{"formula": "SnO2 (native donor, assignment to oxygen vacancy debated, for oxygen vacancy)", "source": "experimental", "defect level below the conduction band [meV]": 30}